Laboratory data

composition	superconducting temperature (experimental) [K]
GeZr3 (Ti3P type, tP32)	0.4
BaPb0.75Bi0.25O3	13
Mo3Ir (Pm-3n, A15, composition may be off stoichiometry)	8.5
GdBa2Cu3O6.5 (approximate, oxygen deficiency about 0.5)	40
SmBa2Cu3O7.01 (orthorhombic 1-2-3, zero resistance)	82
Zr0.23Nb0.77C (Fm-3m, NaCl type)	9.3
YBa2Cu3O7 (orthorhombic, oxygen content 7-x)	93
BaBi0.25Pb0.75O3 (optimum Pb concentration)	13
Bi2Sr2CaCu2O8 (2212)	94
V2.8Mn0.2Si (Pm-3n, Cr3Si type, solid solution, 5 at.% Mn, 800 C)	14.6
Nb3Ge (amorphous, film)	3.6
Tc0.941Co0.059 (hcp)	5.98
(Nb0.4Mo0.6)3Al (Pm-3n, Cr3Si type)	4.2
YBa2Cu3O6.4 (orthorhombic)	25
Tl2Ba2CaCu2O8 (I4/mmm, highest Tc, O8+delta)	119
Nb3Sn (Pm-3n, film, A15, tin vapor diffusion film on sapphire)	18
LuBa2Cu3O7 (oxygen content approximate)	89.5
Mo2C (orthorhombic)	4.05
Nb3Ge (Pm-3n, film, A15, as-deposited, evaporated)	20.9
DyBa2Cu3O7 (nominal O7)	91.2
YBa2Cu2.85Ni0.15O7 (ceramic, nominal composition, oxygen content 7-delta)	77
YBa2Cu3O6.66 (ceramic, orthorhombic)	61
IrSiTh (I41md, LaPtSi type)	6.5
Zr75Rh25 (amorphous, liquid quenched)	4.55